Laboratory data

Experiments find that Si3N4 (β) has a density of 3200 kg/m³.

Experiments find that Ho (600 K) has a density of 8700 kg/m³.